By experiment, one obtains for ZnO (at 1058.2 nm, hexagonal, d33) a second-harmonic coefficient of 7 pm/V.